Experimental results

compound	unit cell (experimental)
Y2TeO6 (hexagonal)	a = 10.46 Å, c = 9.95 Å
KNbO3 (Pm-3m, cubic, phase above 435 C)	a = 4.022 Å
AuIn0.9Sb0.1 (orthorhombic)	a = 4.3 Å, b = 10.582 Å, c = 3.58 Å
Mo2N (fcc)	a = 4.169 Å
P4N4F8 (cyclic tetramer)	a = 7.4 Å, b = 13.83 Å, c = 5.16 Å
Sr10(AsO4)6Cl2 (apatite)	a = 10.18 Å, c = 7.28 Å
Cs2TiBr6 (Fm-3m, powder, K2PtCl6 type)	a = 10.66 Å
MgO (fcc, 298 K)	a = 4.212 Å
Zn2SnO4 (cubic)	a = 8.627 Å
ZrCr2H3.5 (Fd-3m, MgCu2 type)	a = 7.697 Å
Pt2Si (P-62m, β, Fe2P type)	a = 6.436 Å, c = 3.569 Å
AlCl3 (AlCl3 type)	c = 6.183 Å